According to lab measurements, AlCuEr (P-62m, Fe2P type) has a unit cell of a = 6.975 Å, c = 4.003 Å. According to lab measurements, Ag (Fm-3m, powder, fcc, in calcined multiphase oxide composite powder) has a unit cell of a = 4.09 Å. In the laboratory, NH4CdF3 (Pm-3m, cubic perovskite, cubic phase, above 331 K) shows a unit cell of a = 4.401 Å. In the laboratory, CrNiTa (P63/mmc, MgZn2 type (C14)) shows a unit cell of a = 4.855 Å, c = 7.888 Å. According to lab measurements, Nb3Mn1.5Al1.5C (Fd-3m, eta (filled Ti2Ni type)) has a unit cell of a = 11.66 Å. In the laboratory, CrCo (P42/mnm, D8b (sigma)) shows a unit cell of a = 8.84 Å, c = 4.6 Å. According to lab measurements, PtAs2 (sperrylite) has a unit cell of a = 5.94 Å. In the laboratory, Sr0.8La1.2Mn2O5 (brownmillerite) shows a unit cell of a = 5.419 Å, b = 16.621 Å, c = 11.032 Å.